The band gap is 0 eV for RhSi3Th and 2.6 eV for Si6O3H6.